Reported measurements

By experiment, one obtains for YbRh2Si2 (I4/mmm, approximate, zero field, 29Si-enriched) a Néel temperature of 0.08 K.
Measurements on Mn (Fm-3m, fcc (γ), approximate experimental value) yield a Néel temperature of 540 K.
By experiment, one obtains for Sr2.04La0.96Mn2O7 (powder, n = 2 Ruddlesden-Popper, majority phase of biphasic sample, composition inferred from phase fractions) a Néel temperature of 220 K.
By experiment, one obtains for FeS (P63/mmc, NiAs type) a Néel temperature of 613 K.
By experiment, one obtains for RbO2 (assignment as Neel point tentative; second transition at 14.7 K) a Néel temperature of 15.1 K.
By experiment, one obtains for In2Cu2O5 (Pna21) a Néel temperature of 30 K.
Measurements on Ca2DyRuO6 (double perovskite) yield a Néel temperature of 11 K.
By experiment, one obtains for NdNi2Ge2 a Néel temperature of 20 K.
By experiment, one obtains for TbAl3 a Néel temperature of 21 K.
Measurements on ErCu2Si2 yield a Néel temperature of 1.6 K.
By experiment, one obtains for CsMnCl3(H2O)2 (Pcca) a Néel temperature of 4.88 K.
By experiment, one obtains for CeOs2Al10 (Cmcm, YbFe2Al10 type) a Néel temperature of 28.5 K.
Measurements on LiCr0.5Fe0.5O2 (approximate) yield a Néel temperature of 55 K.
Measurements on YFeO3 (orthoferrite, canted antiferromagnet, printed as Tc) yield a Néel temperature of 643 K.
By experiment, one obtains for LaMnO3 a Néel temperature of 150 K.
By experiment, one obtains for NaV2O4 (Pnma, polycrystal, CaFe2O4 type) a Néel temperature of 145.2 K.